Values from experiment

[measured] Zr (Im-3m, bcc, high-temperature allotrope): unit cell = a = 3.61 Å
[measured] Ga2Sn2S5 (orthorhombic, setting with b > c > a): unit cell = a = 6.233 Å, b = 12.44 Å, c = 10.88 Å
[measured] La1.85Sr0.15Cu0.875Ni0.125O4 (I4/mmm, tetragonal K2NiF4 type, 298 K): unit cell = a = 3.783 Å, c = 13.158 Å
[measured] Fe2O3 (R-3c, hematite): unit cell = a = 5 Å, c = 13.8 Å
[measured] CuAl5Se8 (Fd-3m, spinel): unit cell = a = 10.53 Å
[measured] Tm6V4W2O21 (Fd-3m, cubic): unit cell = a = 10.118 Å
[measured] MgSO4(H2O)6 (hexahydrite): unit cell = a = 10.06 Å, b = 7.16 Å, c = 24.39 Å
[measured] CuTb3SiS7 (hexagonal): unit cell = c = 5.658 Å
[measured] DyAs (Fm-3m, NaCl type): unit cell = a = 5.78 Å
[measured] BaMnS2 (SrZnO2 type): unit cell = c = 14 Å
[measured] HoMn2 (P63/mmc, C14): unit cell = a = 5.327 Å, c = 8.688 Å
[measured] BaLiF3 (Pm-3m, perovskite): unit cell = a = 4 Å
[measured] PbGe4O9 (P321, α): unit cell = a = 11.42 Å, c = 4.753 Å
[measured] WC (hexagonal): unit cell = a = 2.906 Å, c = 2.839 Å
[measured] CaCO3 (aragonite): unit cell = a = 7.97 Å, b = 5.74 Å, c = 4.96 Å
[measured] NaAl8V10O38(H2O)30 (vanalite): unit cell = a = 12.616 Å, b = 10.673 Å, c = 10.923 Å
[measured] SrGa2S4 (orthorhombic): unit cell = a = 20.84 Å, b = 20.495 Å, c = 12.212 Å
[measured] Ti3Hg (Pm-3m, δ, AuCu3 (L1_2) type): unit cell = a = 4.165 Å
[measured] Cu2S: unit cell = a = 11.88 Å, c = 13.49 Å
[measured] LaFeAsO (P4/nmm, ZrCuSiAs type): unit cell = a = 4.036 Å, c = 8.739 Å
[measured] Bi4PrNb3O15 (Aurivillius m=1.5, orthorhombic, subcell; electron diffraction shows doubled cell): unit cell = c = 20.865 Å
[measured] Ni3(PO4)2(H2O)8 (arupite): unit cell = a = 9.889 Å, b = 13.225 Å, c = 4.645 Å
[measured] La1.5Ca0.5Co0.97Mn0.03O4 (nominal composition, excess oxygen): unit cell = c = 12.366 Å
[measured] MoB2 (R-3m): unit cell = a = 3.015 Å, c = 20.971 Å
[measured] KCrS2 (R-3m, F5_1): unit cell = a = 3.602 Å, c = 21.15 Å
[measured] ErNi2Ge2 (I4/mmm, CeAl2Ga2 type): unit cell = a = 4.016 Å, c = 9.733 Å
[measured] Ni6Al2(OH)16CO3(H2O)4 (R-3m, takovite): unit cell = a = 3.028 Å, c = 22.45 Å
[measured] Ca3SiO5 (R3m, R, 1473 K): unit cell = a = 7.135 Å, c = 25.586 Å
[measured] Co2CuO4 (cubic): unit cell = a = 8.055 Å
[measured] YbTe (Fm-3m, NaCl type): unit cell = a = 6.34 Å
[measured] Np2CoGa8 (P4/mmm, Ho2CoGa8 type): unit cell = a = 4.251 Å, c = 11.021 Å
[measured] Rb4O6 (cubic): unit cell = a = 9.3 Å